Laboratory data

compound & method & linear thermal expansion coefficient [10⁻⁶/K] \\
\hline
GaNMn3 (polycrystal, antiperovskite, average grain size 3-4 um, 50 K window at magnetic transition) & experiment & -76 \\
W (fiber, 381 um diameter) & experiment & 4.5 \\
Al2O3 (R-3c, corundum) & experiment & 7.3 \\
BeO (1273 K) & experiment & 11.3 \\
LiAlSiO4 (β, along c, 298 to 1273 K) & experiment & -17.5 \\
Tb (average over crystal axes, 500 K) & experiment & 9.5 \\
NaAlSi3O8 (low albite, along c, 300 K) & experiment & 0.3 \\
TiC (Fm-3m, 300 to 800 K) & experiment & 7.85 \\
C (Fd-3m, diamond, 373 K) & experiment & 1.21 \\
NiO (Fm-3m, NaCl-type, 433 to 1573 K) & experiment & 13.9 \\
NaCl (223 to 473 K) & experiment & 44 \\
Al23O27N5 (ceramic, AlON, 303 to 473 K) & experiment & 5.65 \\